Experimental results

Measurements on Sb4F16 yield a unit cell of a = 9.32 Å, b = 12.07 Å, c = 11.6 Å.
Measurements on CeHg2 (P-3m1, CeCd2 type) yield a unit cell of a = 4.942 Å, c = 3.54 Å.
Measurements on TlPbAs2SbS6 (jentschite, monoclinic) yield a unit cell of c = 5.847 Å.
By experiment, one obtains for Mn(OH)2 (P-3m1, brucite type) a unit cell of a = 3.322 Å.
By experiment, one obtains for Cr3C2 (orthorhombic) a unit cell of a = 2.82 Å, b = 5.53 Å, c = 11.47 Å.
By experiment, one obtains for Ba2Al2(OH)10 (triclinic cell) a unit cell of a = 6.704 Å, b = 5.758 Å, c = 6.179 Å.
Measurements on Ca10(PO4)6CO3 (monoclinic A-type carbonate apatite, unique axis c; typically 90-95% of theoretical CO2) yield a unit cell of c = 6.872 Å.
By experiment, one obtains for Ni44.6Mn29.1Ga20.1Co6.2 (tetragonal nonmodulated martensite, above 379 K transition, a is the unique long axis) a unit cell of a = 6.54 Å.
Measurements on Mg9(SiO4)4F2 (clinohumite, P21/b setting, monoclinic angle alpha 100.9 deg) yield a unit cell of a = 4.74 Å, b = 10.226 Å, c = 13.582 Å.
Measurements on CdSb6S8I4 (triclinic) yield a unit cell of a = 8.862 Å, b = 8.913 Å, c = 9.487 Å.
By experiment, one obtains for YSi (orthorhombic) a unit cell of a = 4.25 Å, b = 10.52 Å, c = 3.82 Å.
Measurements on BeB12 (δ, hexagonal) yield a unit cell of a = 5.46 Å, c = 12.42 Å.
By experiment, one obtains for Th3N4 (R-3m) a unit cell of a = 3.875 Å, c = 27.39 Å.
By experiment, one obtains for NiFe2O4 (inverse spinel) a unit cell of a = 8.315 Å.
Measurements on ScBi (Fm-3m, NaCl type) yield a unit cell of a = 5.954 Å.
Measurements on In1.9Co0.1O3 (film, bixbyite, 5 at% Co target, grown on sapphire at 400 C in vacuum) yield a unit cell of a = 10.197 Å.
By experiment, one obtains for Ca (Im-3m, β, bcc, high-temperature phase) a unit cell of a = 4.48 Å.
Measurements on KSeH (rock-salt type (radical centres), high-temperature phase) yield a unit cell of a = 6.87 Å.
By experiment, one obtains for InOOH (orthorhombic) a unit cell of a = 5.26 Å, b = 4.56 Å, c = 3.27 Å.
Measurements on TlPrTe2 (R-3m, α-NaFeO2 type) yield a unit cell of a = 4.59 Å, c = 24.23 Å.
Measurements on Cs2CuCl3Br (orthorhombic, 20 K) yield a unit cell of a = 9.819 Å, b = 7.552 Å, c = 12.408 Å.
Measurements on Na2SO4 (thenardite) yield a unit cell of a = 9.77 Å, b = 12.31 Å, c = 5.86 Å.
Measurements on DyCo2B2 (I4/mmm, 298 K) yield a unit cell of a = 3.555 Å.
Measurements on CoTe2 (marcasite) yield a unit cell of a = 5.329 Å, b = 6.322 Å, c = 3.908 Å.